compound	unit cell (experimental)
Pr5Ga3 (I4/mcm, W5Si3 type)	a = 12.48 Å, c = 5.49 Å
Zr2TlC (P63/mmc, M2AX (211 MAX phase))	a = 3.36 Å, c = 14.78 Å
Al2Si4O10(OH)2 (pyrophyllite)	a = 5.16 Å, b = 8.9 Å, c = 18.64 Å
ZnF2 (P42/mnm, rutile type)	c = 3.12 Å
KNbO3 (perovskite)	a = 4.01 Å
CeEr3S6 (monoclinic)	a = 10.94 Å, b = 11.24 Å, c = 3.96 Å
Bi2Sr2CaCu2O8 (film, n=2 (2212), c-axis oriented MBE film, off-stoichiometric Bi:Sr:Ca:Cu=1.70:1.93:1.93:2.35)	c = 30.9 Å
Cu2ZnSnS4 (tetragonal)	c = 10.84 Å
Ag2S (α-Ag2S acanthite, P21/c setting, 298 K)	a = 4.23 Å, b = 6.93 Å, c = 9.53 Å
CdS (P63mc, wurtzite, 300 K)	a = 4.13 Å, c = 6.74 Å
Sr2Co2O5 (brownmillerite, local microdomain cell, intra-layer ordered chains)	a = 5.46 Å, b = 15.65 Å
BaFeTi7O16 (I4/m, henrymeyerite)	a = 10.22 Å, c = 2.96 Å
TiCr1.1V0.45Nb0.45 (Im-3m, powder, bcc, nominal composition, 0.5% C14 Laves phase present)	a = 3.1 Å
BaTiO3 (Pm-3m, cubic perovskite, approximate)	a = 4 Å
Sm2Zr2O7 (Fd-3m)	a = 10.55 Å
ZnTe	a = 6.11 Å
CoS (P63/mmc, NiAs type, 298 K)	a = 3.37 Å, c = 5.19 Å
Pr2O3 (Ia-3, bixbyite type)	a = 11.14 Å
La0.6Sr0.4Fe0.05Mn0.95O3 (R-3c, powder, rhombohedral perovskite)	a = 5.49 Å, c = 13.36 Å
Ag8SiS4Te2 (hexagonal)	a = 13.2 Å, c = 12.67 Å
Ag2Te (II, cubic)	a = 6.58 Å
GaNi (Pm-3m)	a = 2.89 Å
FePS3 (FePS3 type)	b = 10.28 Å
PbHfO3 (pseudo-orthorhombic perovskite, pseudo-orthorhombic perovskite subcell)	a = 4.14 Å, b = 4.14 Å, c = 4.1 Å